Experimental results

composition, source, unit cell
K2S2O8 (triclinic), measured, a = 5.1 Å
"ZrRu2 (P63/mmc, MgZn2 type (C14))", measured, "a = 5.141 Å, c = 8.507 Å"
"AgBiS2 (halite, high-temperature phase)", measured, a = 5.648 Å
"RhSi (P213, FeSi type)", measured, a = 4.674 Å
"Er6Ga1.5Ni2.5 (I4/mcm, powder, Y3Rh2 type)", measured, "a = 11.42 Å, c = 24.47 Å"
"Pu (α, monoclinic, 293 K)", measured, "a = 6.184 Å, b = 4.824 Å, c = 10.973 Å"
"AgInS2 (P63mc, wurtzite, high-temperature form)", measured, "a = 4.129 Å, c = 6.687 Å"
V3Si (cubic), measured, a = 4.712 Å
Rh4Si5 (Rh4Si5 type), measured, "a = 12.335 Å, b = 3.508 Å, c = 5.924 Å"
Ba(Na0.25Ta0.75)O3 (perovskite), measured, a = 4.137 Å
BaMnF4 (BaZnF4 type), measured, "a = 5.985 Å, b = 15.098 Å, c = 4.222 Å"
K2Hg3Ge2S8 (orthorhombic), measured, b = 9.618 Å
"AgInS2 (P63mc, wurtzite, high-temperature form)", measured, "a = 4.129 Å, c = 6.687 Å"
VB (CrB type), measured, c = 2.971 Å
KSmP4O12 (α), measured, "a = 7.29 Å, b = 8.45 Å, c = 8 Å"
AuTe2Br, measured, "a = 4.033 Å, b = 12.375 Å, c = 8.942 Å"